Laboratory data

In the laboratory, FeAl2O4 (Fd-3m, spinel) shows a density of 4.256 g/cm³. According to lab measurements, Ba3(VO4)2 (R-3m, Sr3(PO4)2 type, X-ray density) has a density of 5.2 g/cm³. According to lab measurements, Fe (calculated from X-ray cell) has a density of 7.87 g/cm³. According to lab measurements, NaAlSiO4 (carnegieite) has a density of 2.513 g/cm³. In the laboratory, CaO (Fm-3m, rock salt, X-ray density, 299 K) shows a density of 3.3453 g/cm³. In the laboratory, Mg0.86Fe0.14SiO3 (orthopyroxene (bronzite)) shows a density of 3.33 g/cm³. According to lab measurements, Sr4GaN3O (orthorhombic, calculated from X-ray cell, 150 K) has a density of 4.764 g/cm³. According to lab measurements, TeO2 (tellurite, 298 K) has a density of 5.751 g/cm³. In the laboratory, Ca5Pb5(PO4)6(OH)2 (hexagonal apatite) shows a density of 5.39 g/cm³. According to lab measurements, Ni (Fm-3m, fcc, given as specific gravity, 293 K) has a density of 8.908 g/cm³. According to lab measurements, Ti0.7V0.3C0.4 (fcc) has a density of 4.546 g/cm³. According to lab measurements, NaNO3 (soda niter, mineral, specific gravity) has a density of 2.29 g/cm³. In the laboratory, Ca3(AsO4)2 (powder, described as amorphous powder) shows a density of 3.62 g/cm³. In the laboratory, Sb (as-cast) shows a density of 6.62 g/cm³. In the laboratory, Cu6Hg3Sb4S12 (gruzdevite, calculated from X-ray cell) shows a density of 5.88 g/cm³. According to lab measurements, CoS2 (cattierite, X-ray density) has a density of 4.8213 g/cm³. According to lab measurements, BaCeF6 (hexagonal, experimental density) has a density of 5.7 g/cm³. In the laboratory, CaB2O4 (Pccn, calciborite) shows a density of 2.885 g/cm³. According to lab measurements, Na12Mg7(SO4)13(H2O)15 (R-3, loeweite, X-ray density from cell) has a density of 2.36 g/cm³. In the laboratory, U(SO4)2(H2O)4 shows a density of 3.6 g/cm³. In the laboratory, (NH4)2B4O7(H2O)4 (tetragonal, 298 K) shows a density of 1.58 g/cm³. According to lab measurements, Tl2O3 (cubic, 293 K) has a density of 10 g/cm³. In the laboratory, CaAl2Si2O8(H2O)2 (C2/c, partheite, natural, Urals) shows a density of 2.44 g/cm³. According to lab measurements, AgCl (chlorargyrite) has a density of 5.5 g/cm³. According to lab measurements, Cd(ReO4)2(H2O)2 has a density of 4.95 g/cm³. In the laboratory, Ca(IO3)2 (P21/c, lautarite, calculated from cell) shows a density of 4.588 g/cm³. According to lab measurements, Gd4GaSbS9 (orthorhombic, calculated from X-ray cell) has a density of 5.54 g/cm³. In the laboratory, K shows a density of 0.88 g/cm³. According to lab measurements, Ge0.25Se0.75 (amorphous) has a density of 4.35 g/cm³. According to lab measurements, NbAl3 has a density of 4.538 g/cm³. In the laboratory, Ge3Co2O8 (ordered spinel) shows a density of 5.51 g/cm³. According to lab measurements, Pd (Fm-3m, fcc (A1)) has a density of 12.1 g/cm³.